Reported measurements

[measured] HoNiAl (Fe2P type): magnetic order = ferromagnetic
[measured] CoPS3 (C2/m, zigzag-chain spin arrangement): magnetic order = antiferromagnetic
[measured] Gd2O2SO4 (orthorhombic): magnetic order = antiferromagnetic
[measured] NiO (rhombohedral): magnetic order = antiferromagnetic
[measured] Ba14MnBi11 (Ca14AlSb11 type): magnetic order = antiferromagnetic
[measured] Mn3PdN: magnetic order = antiferromagnetic
[measured] Fe2MnAl (Fm-3m, L21): magnetic order = ferromagnetic
[measured] CePdAl: magnetic order = antiferromagnetic